Experimental results

## GaAs (light holes, 300 K)
Experimental results
hole mass: 0.082 m_e

## CdTe (light holes)
Experimental results
hole mass: 0.12 m_e

## Si (single scalar value)
Experimental results
hole mass: 0.5 m_e

## ZnSe
Experimental results
hole mass: 0.57 m_e

## Si (averaged effective mass)
Experimental results
hole mass: 0.55 m_e

## Ga2Te3 (F-43m, α, cubic)
Experimental results
hole mass: 0.23 m_e

## GaSb (F-43m, zincblende, split-off, 300 K)
Experimental results
hole mass: 0.15 m_e

## Cu2O (light holes)
Experimental results
hole mass: 0.58 m_e

## InAs (heavy holes, 298 K)
Experimental results
hole mass: 0.57 m_e

## SiC (α, 4 K)
Experimental results
hole mass: 1 m_e

## Ge (magnetic field parallel to [110], light holes, 4 K)
Experimental results
hole mass: 0.043 m_e

## Bi2Te3 (density-of-states, heavy holes)
Experimental results
hole mass: 0.69 m_e